Reported measurements

CeIrGe3 (I4mm, BaNiSn3 type) | experimental | magnetic order antiferromagnetic
Fe2Si2O6 (Pbca, orthoferrosilite, collinear, moments along b) | experimental | magnetic order antiferromagnetic
CePdSn | experimental | magnetic order antiferromagnetic
PuSb | experimental | magnetic order ferromagnetic
Fe (Fm-3m, fcc, metastable fcc phase) | experimental | magnetic order antiferromagnetic
Y2.75Sm0.25Ga1.1Fe3.9O12 (Ia-3d, garnet) | experimental | magnetic order ferrimagnetic
Dy (below 88 K, helical above) | experimental | magnetic order ferromagnetic
Ni55.5Mn19.5Ga25 (polycrystal, unmodulated martensite (L1_0)) | experimental | magnetic order ferromagnetic